Values from experiment

Na2Co(CNS)4(H2O)8 (julienite) by measurement -> density 1.6 g/cm³
LiCl (Fm-3m, rock salt, X-ray density, 295 K) by measurement -> density 2.1 g/cm³
Co3S4 (Fd-3m, spinel, from unit cell) by measurement -> density 4.9 g/cm³
Al2O3 (R-3c, corundum, ruby) by measurement -> density 4 g/cm³
Nd2O3 (approximate) by measurement -> density 7.2 g/cm³
Al (commercial purity, grade L1) by measurement -> density 2.7 g/cm³
BaSO4 (Pnma, barite, specific gravity) by measurement -> density 4.5 g/cm³
Fe2O3 (alpha, haematite) by measurement -> density 5.2 g/cm³
SrCO3 (strontianite, aragonite type, mineral, printed as specific gravity) by measurement -> density 3.8 g/cm³
CaMgSi2O6 (diopside, given as specific gravity) by measurement -> density 3.3 g/cm³
In6As4S3Se9 by measurement -> density 5.2 g/cm³
Pd3Pb2Te2 (pašavaite, orthorhombic, calculated from X-ray cell) by measurement -> density 10 g/cm³
Sr3Al12Ce10Si18O18N36 (cubic, calculated from lattice parameter) by measurement -> density 4.6 g/cm³
PaCl5 by measurement -> density 3.7 g/cm³
Ag1.75InSb5.75Se11 (monoclinic, calculated from X-ray cell, 153 K) by measurement -> density 6.2 g/cm³
BaSO4 (Pnma, barite, approximate relative density) by measurement -> density 4.5 g/cm³
Li0.5Al2.5O4 (Fd-3m, spinel) by measurement -> density 3.6 g/cm³
NiFe1.03Ga0.242Al0.728O4 (Fd-3m, spinel) by measurement -> density 5.2 g/cm³
Ca5(PO4)3OH (hydroxyapatite, natural mineral) by measurement -> density 3.2 g/cm³
CeSF (P4/nmm, tetragonal PbFCl type) by measurement -> density 5.7 g/cm³
Be3Al2Si6O18 (beryl) by measurement -> density 2.7 g/cm³
NH4SCN by measurement -> density 1.3 g/cm³
KAlSi3O8 (orthoclase, natural mineral) by measurement -> density 2.5 g/cm³
Hg7InS6Cl5 (triclinic, calculated from X-ray cell) by measurement -> density 6.6 g/cm³